Experiment gives Mg2Ge (Fm-3m, antifluorite, lattice part) a thermal conductivity of 6.6 W/(m K).
Experiment gives Ir (highest-purity specimen, 100 K) a thermal conductivity of 172 W/(m K).
Experiments find that Y (P63/mmc, hcp, 298 K) has a thermal conductivity of 17.2 W/(m K).
Experiment gives SiO2 (amorphous, film, evaporated, 600 nm thick, 1970 kg/m3, 300 K) a thermal conductivity of 0.93 W/(m K).
Experiments find that Zr0.5Hf0.5NiSn (F-43m, MgAgAs type, approximate value, 298 K) has a thermal conductivity of 4.5 W/(m K).
Experiments find that Gd (in the basal plane, 300 K) has a thermal conductivity of 10.4 W/(m K).
Experiment gives Al2O3 (ceramic, alpha, 673 K) a thermal conductivity of 12 W/(m K).
Experiment gives BiCuSeO (lattice part, undoped, 298 K) a thermal conductivity of 0.52 W/(m K).
Experiment gives Pt (298 K) a thermal conductivity of 69.2 W/(m K).
Experiments find that ZrO2 (ceramic, monoclinic, 373 K) has a thermal conductivity of 6.2 W/(m K).
Experiments find that TiO2 (P42/mnm, rutile, 1200 K) has a thermal conductivity of 3.3 W/(m K).
Experiment gives C (Fd-3m, diamond) a thermal conductivity of 1100 W/(m K).